Reported measurements

[measured] CuInSe2 (77 K): spin-orbit splitting of the valence band = 230 meV
[measured] ZnO (P63mc, wurtzite, 4.2 K): spin-orbit splitting of the valence band = 16 meV
[measured] GaN (F-43m, film, zincblende, from free-exciton splitting, nearly unstrained layer on 3C-SiC, 5 K): spin-orbit splitting of the valence band = 20 meV
[measured] GaN (P63mc, film, wurtzite, homoepitaxial, from exciton splittings in quasi-cubic model): spin-orbit splitting of the valence band = 17 meV